Experimental results

formula	linear thermal expansion coefficient (experimental) [10⁻⁶/K]
BN (ceramic, graphite-like, hot-pressed, perpendicular to pressing direction, 294 to 1255 K)	0.774
BeO (ceramic, variable material, about 175 lb/ft3 density, 293 to 811 K)	10.3